KNbO3 (along c) was studied experimentally, and its static permittivity equals 55.
As measured, Fe2O3 (α, in the basal plane, 298 K) is found to have a static permittivity of 24.
As measured, Ba0.85Ca0.15Zr0.1Ti0.9O3 (film, tetragonal, at 1 kHz, maximum near zero bias field, epitaxial film on SrTiO3, clamped, along [111], 298 K) is found to have a static permittivity of 459.
As measured, (Na0.8Cd0.2)NbO3 (ceramic) is found to have a static permittivity of 2000.